- Cr3C2 (D5_10): unit cell (experimental) a = 11.46 Å, b = 5.52 Å, c = 2.821 Å
- CaF2: unit cell (experimental) a = 5.453 Å
- PrRh2Zn20 (Fd-3m, powder, CeCr2Al20 type, 298 K): unit cell (experimental) a = 14.294 Å
- YC1.3 (I-43d, Pu2C3 type, synthesised at 15-25 kbar, 1200-1450 C): unit cell (experimental) a = 8.239 Å
- Be(BH4)2 (tetragonal): unit cell (experimental) a = 13.59 Å
- Na6Al6Si10O32(H2O)12 (I-4, zeolite Na-P1 (GIS)): unit cell (experimental) a = 10.043 Å, c = 10.043 Å
- Cu2MnSnS4 (tetragonal): unit cell (experimental) c = 10.812 Å
- Pb7As9S20 (rathite Ia): unit cell (experimental) a = 7.91 Å, b = 25.8 Å, c = 8.43 Å
- Pt2Ge (P-62m, Fe2P type): unit cell (experimental) a = 6.68 Å, c = 3.53 Å
- Ba3LaRu2O9 (P63/mmc, 6H perovskite): unit cell (experimental) a = 5.958 Å, c = 15.006 Å
- Cu2FeSiS4 (orthorhombic): unit cell (experimental) a = 7.404 Å
- K2PbClGa7S12 (orthorhombic): unit cell (experimental) a = 7.241 Å, b = 10.519 Å, c = 14.635 Å
- Fe3SnC (perovskite-type): unit cell (experimental) a = 3.85 Å
- TiO2 (P42/mnm, rutile): unit cell (experimental) a = 4.58 Å
- Li (γ, cF4, cold worked below 72 K): unit cell (experimental) a = 4.388 Å
- In2Te5: unit cell (experimental) a = 4.38 Å, b = 16.11 Å, c = 13.37 Å
- Ca2Al2.60Fe0.40Si3O12(OH) (epidote): unit cell (experimental) a = 8.88 Å, b = 5.604 Å, c = 10.151 Å
- MnPt (β1, primitive tetragonal, 50 at.% Pt, c/a = 1.298): unit cell (experimental) a = 2.827 Å
- TmSe0.6Te0.4: unit cell (experimental) a = 6.002 Å
- Sr14Cu24O41 (chain-ladder composite, orthorhombic, ladder subsystem of composite crystal): unit cell (experimental) c = 3.93 Å
- Mg2SiO4 (olivine, 298 K): unit cell (experimental) a = 4.758 Å, b = 10.214 Å, c = 5.984 Å
- W (bcc, 298 K): unit cell (experimental) a = 3.165 Å
- LiFePO4F (triclinic): unit cell (experimental) c = 5.152 Å
- AlP: unit cell (experimental) a = 5.464 Å